Experimental results

In the laboratory, Na24Al24Si72O192(H2O)90 (Im-3m, zeolite ZK-5) shows a unit cell of a = 18.7 Å.
In the laboratory, W2N (fcc) shows a unit cell of a = 4.128 Å.
In the laboratory, TbMn2O5 (298 K) shows a unit cell of a = 7.34 Å, b = 8.51 Å, c = 5.69 Å.
According to lab measurements, Mg2Ca (hexagonal) has a unit cell of a = 6.239 Å, c = 10.146 Å.
According to lab measurements, CuCd2AlSe4 (hexagonal, may be a solid-solution composition) has a unit cell of a = 4.106 Å, c = 6.752 Å.
According to lab measurements, (Lu0.2Yb0.2Er0.2Tm0.2Sc0.2)2Si2O7 (powder, β) has a unit cell of a = 6.777 Å, b = 8.815 Å, c = 4.702 Å.
According to lab measurements, NbI5 (monoclinic) has a unit cell of a = 10.58 Å, b = 6.58 Å, c = 13.88 Å.
In the laboratory, Nd1.1088Fe4B4 (P42/n, 298 K) shows a unit cell of a = 7.141 Å.
According to lab measurements, Si2N2O (sinoite) has a unit cell of a = 8.843 Å, b = 5.473 Å, c = 4.835 Å.
According to lab measurements, CsTiOAsO4 has a unit cell of a = 13.486 Å.
According to lab measurements, K3Bi (P63/mmc, Na3As type, low-temperature phase, below 673 K) has a unit cell of a = 6.191 Å.
According to lab measurements, TiC has a unit cell of a = 4.32 Å.
In the laboratory, Li5Zn8Al5(GeO4)9 (mixed spinel) shows a unit cell of a = 8.189 Å.
According to lab measurements, CsCeGeS4 (orthorhombic) has a unit cell of a = 6.559 Å, b = 6.802 Å, c = 17.842 Å.
In the laboratory, TiC0.59N0.31 (Fm-3m, polycrystal, NaCl type) shows a unit cell of a = 4.289 Å.
According to lab measurements, Ce (fcc) has a unit cell of a = 5.15 Å.